BaS (293 K) | experimental | formation enthalpy -465 kJ/mol
HgI2 (298 K) | experimental | formation enthalpy -105.9 kJ/mol
Pd2Si | experimental | formation enthalpy -240.2 kJ/mol
VB2 (hexagonal) | experimental | formation enthalpy -203.9 kJ/mol